Reported measurements

Researchers measured NaCa(PO3)3 (triclinic, crystalline polyphosphate fibre) and found that its density is 2.865 g/cm³. When LaHoPbSi2S8 (trigonal, calculated from X-ray cell) is measured, the density is 4.476 g/cm³. Researchers measured Cu2FeSnS4 (stannite, mineral specific gravity) and found that its density is 4.4 g/cm³. When NH4F (P63mc, wurtzite (B4)) is measured, the density is 1.0092 g/cm³. When Be(OH)2 (behoite (β, orthorhombic)) is measured, the density is 1.92 g/cm³. Researchers measured PbCo(SeO3)2 (α, orthorhombic, calculated from X-ray cell) and found that its density is 6.205 g/cm³. Researchers measured K2SO4 (given as specific gravity) and found that its density is 2.662 g/cm³. When RhBi2 (α) is measured, the density is 11.94 g/cm³. Researchers measured Lu2Hf2O7 (Fm-3m, disordered fluorite, approximate value) and found that its density is 9.4 g/cm³. When Zr14P9 (Pnnm, X-ray density) is measured, the density is 6.1 g/cm³. When CaAl2Si3O10(H2O)3 (scolecite) is measured, the density is 2.2 g/cm³. When Ag6HgSiSe6 (orthorhombic, γ-phase, calculated from X-ray cell) is measured, the density is 6.929 g/cm³. Researchers measured HgTl2SiSe4 (tetragonal) and found that its density is 7.39 g/cm³. Researchers measured U (α, high purity, given as specific gravity) and found that its density is 19.05 g/cm³. Researchers measured Sn (tetragonal, specific gravity of mineral) and found that its density is 7.31 g/cm³. Researchers measured S (rhombic (orthorhombic)) and found that its density is 2.07 g/cm³. When Al6Si2O13 (ceramic, mullite, hot-pressed at 1600 C) is measured, the density is 3.14 g/cm³. When Tm6CoGe2S14 (hexagonal, calculated from lattice parameters) is measured, the density is 5.94 g/cm³. Researchers measured FeS (P63/mmc, NiAs type) and found that its density is 4.84 g/cm³. When Fe2O3 (powder) is measured, the density is 5.23 g/cm³. When RbOH (Cmcm, B33) is measured, the density is 3.203 g/cm³. When Lu2Si2O7 (C2/m, thortveitite type, monoclinic) is measured, the density is 6.23 g/cm³. When K2MnCl4(H2O)2 (I4/mmm, tetragonal) is measured, the density is 2.284 g/cm³. Researchers measured Tl4PbTe3 (tetragonal, calculated from measured lattice parameters) and found that its density is 9.161 g/cm³. When ZrH2 is measured, the density is 5.47 g/cm³. When Ni (Fm-3m, polycrystal, fcc, 99.97% min purity, 293 K) is measured, the density is 8.88 g/cm³. When Mg (specific gravity relative to water) is measured, the density is 1.74 g/cm³. Researchers measured Be3P2 (Ia-3, anti-Mn2O3 type, 298 K) and found that its density is 2.25 g/cm³. When LuCl3 (C2/m, monoclinic) is measured, the density is 3.98 g/cm³. When CaLu2O4 (Pnma, CaFe2O4 type) is measured, the density is 8.09 g/cm³. Researchers measured Mg3(BO3)2 (kotoite) and found that its density is 3.1 g/cm³. When Be3Al2Si6O18 (beryl, natural aquamarine, from specific gravity) is measured, the density is 2.69 g/cm³.